Measured properties

- YNi2B2C (300 K): elastic constant C44 (experimental) 67 GPa
- KH2PO4 (tetragonal, 273 K): elastic constant C44 (experimental) 12.9 GPa
- Ca3Fe2Si3O12 (Ia-3d, andradite, garnet, 96 mol% andradite, 298 K): elastic constant C44 (experimental) 85 GPa
- W (Im-3m, bcc, adiabatic, 300 K): elastic constant C44 (experimental) 161 GPa
- MgAl2O4 (Fd-3m, spinel, natural crystal, adiabatic, before heat treatment, 999 K): elastic constant C44 (experimental) 146.1 GPa
- Ni2MnGa: elastic constant C44 (experimental) 103 GPa
- W (cubic, 297 K): elastic constant C44 (experimental) 160.83 GPa
- In (tetragonal, 293 K): elastic constant C44 (experimental) 6.55 GPa
- ZnO (hexagonal, 293 K): elastic constant C44 (experimental) 46.1 GPa
- ZnO (P63mc, wurtzite, 298 K): elastic constant C44 (experimental) 44 GPa
- Al2O3 (trigonal, adiabatic, 298 K): elastic constant C44 (experimental) 147 GPa
- LiF (Fm-3m, NaCl type, adiabatic, 298 K): elastic constant C44 (experimental) 63.64 GPa
- AlSb (298 K): elastic constant C44 (experimental) 40.76 GPa
- SnTe (cubic, 293 K): elastic constant C44 (experimental) 9.7 GPa
- H2O (P63/mmc, ice Ih, 257 K): elastic constant C44 (experimental) 3.01 GPa
- Nb (300 K): elastic constant C44 (experimental) 28.7 GPa
- SiO2 (trigonal): elastic constant C44 (experimental) 57 GPa
- CaO (Fm-3m, rock-salt, 300 K): elastic constant C44 (experimental) 76 GPa
- Mg1.84Fe0.16SiO4 (olivine, 298 K): elastic constant C44 (experimental) 63.8 GPa
- CsF (Fm-3m, NaCl structure): elastic constant C44 (experimental) 7.03 GPa
- CaCO3 (R-3c, calcite): elastic constant C44 (experimental) 35 GPa
- Si (Fd-3m, diamond): elastic constant C44 (experimental) 80.36 GPa
- Tl2Cd2(SO4)3: elastic constant C44 (experimental) 19.5 GPa
- CoO (below Néel temperature, 110 K): elastic constant C44 (experimental) 90 GPa